Reported measurements

Task: give the experimental result for ZnCe(NO3)6(H2O)8 (at 589 nm, middle principal value).
Answer: refractive index 1.601